Laboratory data

Q: What linear thermal expansion coefficient has been measured for La2Mg3(NO3)12(H2O)24 (trigonal, in the basal plane, 80 K)?
A: 11 10⁻⁶/K.

Q: What linear thermal expansion coefficient has been measured for Al (polycrystal, 294 to 589 K)?
A: 25.56 10⁻⁶/K.

Task: give the experimental result for LiNbO3 (in the basal plane, 600 K).
Answer: linear thermal expansion coefficient 19 10⁻⁶/K

Q: What linear thermal expansion coefficient has been measured for ZrO2 (ceramic, fully dense)?
A: 10 10⁻⁶/K.

Task: give the experimental result for CaMg(CO3)2 (dolomite, along c).
Answer: linear thermal expansion coefficient 22.9 10⁻⁶/K

Q: What linear thermal expansion coefficient has been measured for Al (373 K)?
A: 24.9 10⁻⁶/K.

Task: give the experimental result for ZnO (in the basal plane).
Answer: linear thermal expansion coefficient 6.9 10⁻⁶/K

Task: give the experimental result for MgAl2O4 (Fd-3m, spinel, 298 to 1073 K).
Answer: linear thermal expansion coefficient 6.7 10⁻⁶/K